{"formula": "CdTe (effective, at maximum Cd pressure, for Sn, 1020 to 1190 K)", "source": "experimental", "diffusion prefactor D0 [cm²/s]": 6.9e-11}
{"formula": "Cu (Fm-3m, fcc, for Zn)", "source": "experimental", "diffusion prefactor D0 [cm²/s]": 0.34}